When Ti (commercial purity, 773 K) is measured, the thermal conductivity is 18 W/(m K).

Researchers measured (LaS)1.20CrS2 (polycrystal, misfit-layered, lattice part, textured polycrystal, along c, 950 K) and found that its thermal conductivity is 0.84 W/(m K).